Measurements on Lu (hcp) yield a unit cell of a = 3.505 Å. Measurements on PbCeF6 (LaF3 type) yield a unit cell of a = 7.214 Å, c = 7.287 Å. Measurements on ZnS (P63mc, wurtzite 2H) yield a unit cell of a = 3.818 Å, c = 6.26 Å. By experiment, one obtains for Ag2BaGeS4 (tetragonal) a unit cell of a = 6.82 Å.